Task: give the experimental result for Nb (polycrystal, for Mo, 1998 to 2455 K).
Answer: diffusion prefactor D0 92 cm²/s

Q: What diffusion prefactor D0 has been measured for Ni (for C, 873 to 1173 K)?
A: 0.08 cm²/s.